Reported measurements

| composition | static permittivity, experimental |
|---|---|
| NH4H2PO4 (along a, 298 K) | 55 |